Reported measurements

formula	elastic constant C13 (lab-measured) [GPa]
H2O (hexagonal ice)	5.8
Bi2Sr2CaCu2O8 (error above 10%, 298 K)	56